In the laboratory, CdSe shows a refractive index of 2.6.

In the laboratory, Ca10(OH)2(SiO4)3(SO4)3 (at 589 nm, apatite, in the basal plane) shows a refractive index of 1.654.

In the laboratory, Mg7(PO4)2(OH)8 (at 589 nm, least principal value) shows a refractive index of 1.594.

According to lab measurements, KNa2Al4B6O15Cl3(H2O)13 (at 589 nm, satimolite, middle principal value) has a refractive index of 1.552.

In the laboratory, MnSO4(H2O)4 (at 589 nm, in white light, least principal value) shows a refractive index of 1.508.

According to lab measurements, CsNO3 (hexagonal) has a refractive index of 1.55.

According to lab measurements, FeSi2 (film, at 400 nm, defect CsCl, metallic phase, epitaxial on Si) has a refractive index of 3.131.

In the laboratory, Te (at 8000 nm, along c) shows a refractive index of 6.2.

According to lab measurements, S (at 589 nm, sulfur (biaxial mineral), middle principal value) has a refractive index of 2.037.

In the laboratory, K2Mg(SO4)2(H2O)6 (at 486 nm, least principal value) shows a refractive index of 1.4649.

According to lab measurements, CaPd(CN)4(H2O)5 (at 646 nm, orthorhombic, middle principal value) has a refractive index of 1.598.

According to lab measurements, Na3VO4(H2O)10 (at 535 nm, in the basal plane) has a refractive index of 1.546.

In the laboratory, CaZrSi3O9(H2O)2 (P63/mmc, at 589 nm, calcium catapleiite, along c) shows a refractive index of 1.639.

According to lab measurements, Si38N26O36 (amorphous, film, PECVD film at 300 C, Auger composition, hydrogen not counted, 298 K) has a refractive index of 1.65.

According to lab measurements, RbSiAlO4 (at 589 nm, along c) has a refractive index of 1.526.

According to lab measurements, BaSO4 (at 589 nm, baryte, middle principal value) has a refractive index of 1.637.